According to lab measurements, TiAl3 (I4/mmm, D0_22) has a unit cell of a = 3.844 Å, c = 8.596 Å.

According to lab measurements, HfO2 (Fm-3m, fluorite) has a unit cell of a = 5.12 Å.